When SrHfO3 (perovskite, pseudocubic one-formula cell) is measured, the unit cell is a = 4.069 Å.

Researchers measured Ni21Sn2P6 (Fm-3m, C6Cr23 type) and found that its unit cell is a = 11.112 Å.

Researchers measured Sc2Ir6B (Fm-3m, 298 K) and found that its unit cell is a = 7.965 Å.

Researchers measured La0.5Ca0.5Mn0.9Cu0.1O3 (300 K) and found that its unit cell is a = 5.42 Å, b = 7.633 Å, c = 5.439 Å.

Researchers measured LuFeMgO4 (R-3m, (1,1)-type) and found that its unit cell is a = 3.428 Å.

When AlAs (F-43m, zincblende) is measured, the unit cell is a = 5.663 Å.

Researchers measured Ho2TeO6 (hexagonal) and found that its unit cell is a = 10.45 Å, c = 9.94 Å.

When YMn4Al8 (I4/mmm, CeMn4Al8 type) is measured, the unit cell is a = 8.86 Å, c = 5.09 Å.